BN (P63mc, wurtzite) | measured | unit cell a = 2.56 Å, c = 4.23 Å
S4N4FeCl3 (β) | measured | unit cell a = 6.803 Å, b = 11.312 Å, c = 13.784 Å